HfNi₂Sn is a metal, with no band gap.

It takes about 2.4 eV to lift an electron across the band gap of BaSnS₂.